Experimental results

Task: give the experimental result for ZnSO4.
Answer: formation enthalpy -230.3 kcal/mol

Task: give the experimental result for La2O3 (298 K).
Answer: formation enthalpy -430.5 kcal/mol

Task: give the experimental result for Sr2UO5 (298 K).
Answer: formation enthalpy -617.2 kcal/mol

Task: give the experimental result for Ce2(SO4)3(H2O)5 (298 K).
Answer: formation enthalpy -1308 kcal/mol

Q: What formation enthalpy has been measured for K2SO4 (II, 298 K)?
A: -342.66 kcal/mol.

Q: What formation enthalpy has been measured for ScF3 (298 K)?
A: -396 kcal/mol.

Q: What formation enthalpy has been measured for SrSiO3 (298 K)?
A: -389.8 kcal/mol.

Q: What formation enthalpy has been measured for KMnO4 (291 K)?
A: -192.9 kcal/mol.

Task: give the experimental result for K2S2O5 (298 K).
Answer: formation enthalpy -362.6 kcal/mol

Q: What formation enthalpy has been measured for FeS (α, 298 K)?
A: -22.7 kcal/mol.

Q: What formation enthalpy has been measured for LaCl3 (298 K)?
A: -253.1 kcal/mol.

Q: What formation enthalpy has been measured for KReO4 (298 K)?
A: -264.02 kcal/mol.

Task: give the experimental result for BaCO3 (298 K).
Answer: formation enthalpy -291 kcal/mol

Q: What formation enthalpy has been measured for Hg2Cl2 (298 K)?
A: -63.3 kcal/mol.

Task: give the experimental result for KCNO (298 K).
Answer: formation enthalpy -99.6 kcal/mol

Q: What formation enthalpy has been measured for BaI2(SO2)4 (298 K)?
A: -470.2 kcal/mol.

Task: give the experimental result for MnCl2 (298 K).
Answer: formation enthalpy -115.2 kcal/mol

Task: give the experimental result for TaB2 (298 K).
Answer: formation enthalpy -50 kcal/mol

Q: What formation enthalpy has been measured for Hg2SO4 (291 K)?
A: -176.5 kcal/mol.

Q: What formation enthalpy has been measured for AlAs?
A: -28 kcal/mol.

Task: give the experimental result for Sr(H2PO4)2(H2O) (298 K).
Answer: formation enthalpy -819.4 kcal/mol

Task: give the experimental result for LiBr.
Answer: formation enthalpy -79.96 kcal/mol

Q: What formation enthalpy has been measured for AgCN?
A: 34 kcal/mol.

Task: give the experimental result for MnP (298 K).
Answer: formation enthalpy -27 kcal/mol

Task: give the experimental result for TlBr (298 K).
Answer: formation enthalpy -41.27 kcal/mol

Q: What formation enthalpy has been measured for BaF2?
A: -287.7 kcal/mol.

Q: What formation enthalpy has been measured for In2O3 (298 K)?
A: -221.3 kcal/mol.

Task: give the experimental result for HgO.
Answer: formation enthalpy -21 kcal/mol

Task: give the experimental result for ZrO2 (baddeleyite).
Answer: formation enthalpy -258.2 kcal/mol

Q: What formation enthalpy has been measured for CuO (298 K)?
A: -37.1 kcal/mol.

Task: give the experimental result for GeF2 (298 K).
Answer: formation enthalpy -157.3 kcal/mol

Task: give the experimental result for BeAl2O4 (298 K).
Answer: formation enthalpy -549.4 kcal/mol